Values from experiment

Experiments find that Al(OH)3 (gibbsite, monoclinic) has a unit cell of a = 8.68 Å, b = 5.07 Å, c = 9.72 Å.
Experiment gives C60 (fcc fullerite, polymerized, quenched from 9.5 GPa, 570 K) a unit cell of a = 13.6 Å.
Experiments find that Gd2S3 (α) has a unit cell of c = 3.932 Å.
Experiments find that K2SO4 (Na2SO4(I) type, high-temperature hexagonal phase) has a unit cell of a = 5.851 Å, c = 8.03 Å.
Experiments find that FeO(OH) (akaganeite (beta)) has a unit cell of a = 10.6 Å, b = 3.03 Å, c = 10.5 Å.
Experiment gives Na0.95TaO2.95F0.05 (tetragonal bronze) a unit cell of a = 3.897 Å, c = 3.892 Å.
Experiments find that LaOF (powder, γ (tetragonal), 298 K) has a unit cell of a = 4.08 Å, c = 5.798 Å.
Experiment gives Y(Fe0.73Mo0.27)12 (I4/mmm, ThMn12 type) a unit cell of a = 8.569 Å, c = 4.813 Å.